## Pb
Measured results
superconducting temperature: 7.193 K